Values from experiment

## Li0.4Mn0.6Cl1.6 (R-3m, powder, rhombohedral, hexagonal axes, 298 K)
Measured results
unit cell: a = 3.704 Å, c = 17.529 Å

## MgHo2Se4 (Fd-3m, spinel)
Measured results
unit cell: a = 11.48 Å

## C70 (film, fcc fullerite)
Measured results
unit cell: a = 15 Å

## HfC0.61 (Fm-3m, fcc (B1), carbon-poor phase boundary)
Measured results
unit cell: a = 4.619 Å